Laboratory data

In the laboratory, CdS (film, hexagonal, direct, annealed 1 h in air at 350 C, trace CdO, transmittance) shows an optical gap of 2.42 eV.

According to lab measurements, C70 (fullerite, optical absorption cut-off) has an optical gap of 1.7 eV.